{"formula": "Pb(Mg0.2233Nb0.4467Ti0.33)O3 (along [111])", "source": "experimental", "piezoelectric coefficient d33 [pC/N]": 130}
{"formula": "Pb0.9Ca0.1TiO3 (film, sol-gel film on Si substrate, poled, substrate-clamped)", "source": "experimental", "piezoelectric coefficient d33 [pC/N]": 57}